Experimental results

[experimental] Na2Al2Si3O10(H2O)2 (natrolite): Poisson's ratio = 0.25
[experimental] Rh (Fm-3m, fcc, annealed, 298 K): Poisson's ratio = 0.26